Laboratory data

As measured, Na2Ti(IO3)6 (P63, calculated from X-ray cell) is found to have a density of 4.5 g/cm³. As measured, Na2Mg(CO3)2 (eitelite) is found to have a density of 2.7 g/cm³. C (Fd-3m, diamond, specific gravity) was studied experimentally, and its density equals 3.5 g/cm³. KMg4(PO4)3 (Pnnm, orthorhombic) was studied experimentally, and its density equals 2.9 g/cm³. BaAl2Si2O8 (P21/c, paracelsian, 298 K) was studied experimentally, and its density equals 3.3 g/cm³. As measured, Ca(ClO4)2 (298 K) is found to have a density of 2.7 g/cm³. As measured, FeS2 (Pa-3, pyrite) is found to have a density of 4.9 g/cm³. HgS (α (cinnabar)) was studied experimentally, and its density equals 8.2 g/cm³. As measured, PbSnS3 (orthorhombic) is found to have a density of 6 g/cm³. CaGe4O9 (hexagonal) was studied experimentally, and its density equals 4.6 g/cm³. As measured, Ar (Fm-3m, fcc) is found to have a density of 1.7 g/cm³. As measured, Ir(NH3)6Cl3 (orthorhombic, 288.65 K) is found to have a density of 2.4 g/cm³. K4P2O7(H2O)3 (P21/c) was studied experimentally, and its density equals 2.3 g/cm³. Cu2ZnGeSe4 (tetragonal, experimental) was studied experimentally, and its density equals 5.5 g/cm³. As measured, MnO2 (specific gravity) is found to have a density of 4.9 g/cm³. As measured, Fe2O3 (R-3c, hematite, approximate specific gravity) is found to have a density of 5.1 g/cm³. SiO2 (quartz, at 273 or 293 K) was studied experimentally, and its density equals 2.6 g/cm³. CaCO3 (at 273 or 293 K) was studied experimentally, and its density equals 2.7 g/cm³. Gd3Ga5O12 (garnet, from specific gravity) was studied experimentally, and its density equals 7 g/cm³. FeS2 (Pnnm, marcasite) was studied experimentally, and its density equals 4.8 g/cm³. K2SO4 (large crystals, 303 K) was studied experimentally, and its density equals 2.7 g/cm³. As measured, CuCl2 (monoclinic, 298 K) is found to have a density of 3.4 g/cm³. As measured, N2H5N5 (solid) is found to have a density of 1.6 g/cm³. As measured, Ca0.5Al1.5Si10.5O0.5N15.5 (trigonal, calculated from lattice parameters) is found to have a density of 3.2 g/cm³.